Measured properties

| formula | density [g/cm³], measured |
|---|---|
| La | 6.166 |
| Ni (99.0% Ni, annealed) | 8.85 |